As measured, Ir (heat of atomization at 298 K, 298 K) is found to have a cohesive energy of 155 kcal/mol.
ZnSe (atomization energy per formula unit) was studied experimentally, and its cohesive energy equals 119 kcal/mol.
ZnBr2 was studied experimentally, and its cohesive energy equals 163 kcal/mol.
As measured, C (Fd-3m, diamond, enthalpy of atomisation at 298 K, 298 K) is found to have a cohesive energy of 170 kcal/mol.
As measured, Bi (heat of sublimation, 298 K) is found to have a cohesive energy of 50 kcal/mol.
Cd (enthalpy of sublimation) was studied experimentally, and its cohesive energy equals 27 kcal/mol.
Ru (0 K) was studied experimentally, and its cohesive energy equals 153 kcal/mol.
Sb (heat of atomization at 298 K, 298 K) was studied experimentally, and its cohesive energy equals 62 kcal/mol.
Co (heat of sublimation at melting point) was studied experimentally, and its cohesive energy equals 99 kcal/mol.
Rb (body-centered cubic, heat of sublimation) was studied experimentally, and its cohesive energy equals 20 kcal/mol.
MgB2 (derived from the formation enthalpy) was studied experimentally, and its cohesive energy equals 323 kcal/mol.
Ba (enthalpy of atomization at 298 K, 298 K) was studied experimentally, and its cohesive energy equals 42 kcal/mol.
As measured, ZnI2 (298 K) is found to have a cohesive energy of 128 kcal/mol.
As measured, Au (enthalpy of formation of gaseous atoms at 298 K, 298 K) is found to have a cohesive energy of 88 kcal/mol.
As measured, Ir (Fm-3m, ccp, enthalpy of atomization, 298 K) is found to have a cohesive energy of 159 kcal/mol.
Au (Fm-3m, fcc, heat of sublimation) was studied experimentally, and its cohesive energy equals 87 kcal/mol.
As measured, Si (Fd-3m, diamond, heat of sublimation) is found to have a cohesive energy of 108 kcal/mol.
As measured, Li (heat of sublimation to free atoms, 298 K) is found to have a cohesive energy of 36 kcal/mol.
Be (enthalpy of atomisation at 0 K, 0 K) was studied experimentally, and its cohesive energy equals 77 kcal/mol.
As measured, Cs (sublimation energy, 0 K) is found to have a cohesive energy of 19 kcal/mol.
As measured, Na (sublimation enthalpy at 298 K, 298 K) is found to have a cohesive energy of 26 kcal/mol.
Ba (sublimation heat at 0 K, 0 K) was studied experimentally, and its cohesive energy equals 42 kcal/mol.
Pb (heat of atomization at 298 K, 298 K) was studied experimentally, and its cohesive energy equals 47 kcal/mol.
Cu (enthalpy of formation of gaseous atoms, 298 K) was studied experimentally, and its cohesive energy equals 81 kcal/mol.
As measured, Te (standard enthalpy of formation of gaseous atoms) is found to have a cohesive energy of 46 kcal/mol.
As measured, Fe (enthalpy of vaporization, solid to gaseous atoms) is found to have a cohesive energy of 99 kcal/mol.
As measured, Nd (heat of sublimation at 298 K, 298 K) is found to have a cohesive energy of 79 kcal/mol.
CdTe was studied experimentally, and its cohesive energy equals 96 kcal/mol.
As measured, Cd (tabulated as atomization energy of the element) is found to have a cohesive energy of 27 kcal/mol.
As measured, K (heat of sublimation) is found to have a cohesive energy of 20 kcal/mol.
As measured, Ca (298 K) is found to have a cohesive energy of 43 kcal/mol.
As measured, Pu (enthalpy of atomization at 298 K, 298 K) is found to have a cohesive energy of 87 kcal/mol.